Experimental results

formula, source, formation enthalpy [kJ/mol]
Li22Pb5, lab-measured, -791
KI (298 K), lab-measured, -327.5
La3Pb4, lab-measured, -448.1
ZrO2 (298 K), lab-measured, -1097
Ba3UO6 (298.15 K), lab-measured, -3210.4
NaNO2 (298 K), lab-measured, -359
"XeF4 (solid, 298 K)", lab-measured, -252
"MgSiO3 (enstatite, 298 K)", lab-measured, -1545.1